Laboratory data

Experiments find that Te (298 K) has a band gap of 0.32 eV.
Experiments find that ZnTe (F-43m, zincblende, direct, 4 K) has a band gap of 2.39 eV.
Experiment gives ThO2 (approximate) a band gap of 5.5 eV.
Experiments find that PbS (0 K) has a band gap of 0.28 eV.